| Crystal | E_g (eV) |
|---|---|
| AgZnPS4 | 2.76 |
| Y2S3 | 2.58 |